Reported measurements

TiC by measurement -> melting point 3422 K
BeO (approximate) by measurement -> melting point 2800 K
Rb by measurement -> melting point 315 K
EuCl3 by measurement -> melting point 894 K
Cu2Se (Fm-3m, α) by measurement -> melting point 1390 K
BeO by measurement -> melting point 2800 K
AlSb (F-43m, sphalerite, congruent) by measurement -> melting point 1338 K
TaBr5 by measurement -> melting point 538.15 K